K2FeF5 (powder, relative to iron metal at room temperature, for Fe, 77 K) by measurement -> isomer shift 0.52 mm/s
CuFeS2 (I-42d, chalcopyrite, relative to sodium nitroprusside at 298 K, natural sample, for Fe, 298 K) by measurement -> isomer shift 0.49 mm/s
LiFeCo3TeO8 (spinel, relative to 125Sb in Cu, for Te, 240 K) by measurement -> isomer shift -1.25 mm/s
K2SnBr6 (relative to BaSnO3 source, for Sn, 80 K) by measurement -> isomer shift 0.75 mm/s
SrFe12O19 (powder, M-type hexagonal ferrite, 4f1 site, relative to 57Fe in Rh, for Fe, 298 K) by measurement -> isomer shift 0.14 mm/s
Ba0.15La0.85CoO3 (relative to Fe metal; high-energy line, high-spin trivalent site, for Fe, 719 K) by measurement -> isomer shift 0.39 mm/s
NaMg1.6Fe1.4Al6(BO3)3Si6O18(OH)4 (R3m, tourmaline (dravite-schorl), against Fe metal; Fe2+ at Y site, doublet of 30.4% area, for Fe, 298 K) by measurement -> isomer shift 1.063 mm/s
SnO2 (relative to alpha-Sn, for Sn) by measurement -> isomer shift -2.2 mm/s